Values from experiment

Ni0.745Fe0.255 (cooled at 1.2 C/h, more nearly ordered, along [111], 298 K) by measurement -> saturation magnetostriction 9.2 10⁻⁶
Y3Fe4.8Ga0.2O12 (along [100], 77 K) by measurement -> saturation magnetostriction -1 10⁻⁶
Fe3Al (13 wt% Al) by measurement -> saturation magnetostriction 37 10⁻⁶
Gd3Fe5O12 (Ia-3d, garnet, along [100], 78 K) by measurement -> saturation magnetostriction 4 10⁻⁶
Fe70.4Al29.6 (along [111]) by measurement -> saturation magnetostriction 9 10⁻⁶
Fe (bcc, approximate, near saturation, along [111]) by measurement -> saturation magnetostriction -19 10⁻⁶
Y3Fe4.3Sc0.7O12 (along [100], 77 K) by measurement -> saturation magnetostriction 2.1 10⁻⁶
Fe0.55Co0.45 (maximum strain, peak in composition dependence, 298 K) by measurement -> saturation magnetostriction 80 10⁻⁶